ZnSe (cubic) was studied experimentally, and its melting point equals 1525 °C.
As measured, N2 (β) is found to have a melting point of -210 °C.
As measured, GdB6 (cubic, CsCl type) is found to have a melting point of 2510 °C.
(XeF2)(XeF4) (solid, 1:1 molecular compound) was studied experimentally, and its melting point equals 91 °C.
Ce2(WO4)3 was studied experimentally, and its melting point equals 1079 °C.
Cr2O3 (R-3c, corundum) was studied experimentally, and its melting point equals 2330 °C.
Rh0.9Co0.1 was studied experimentally, and its melting point equals 1860 °C.
Pt0.823Ir0.177 (solidus) was studied experimentally, and its melting point equals 1815 °C.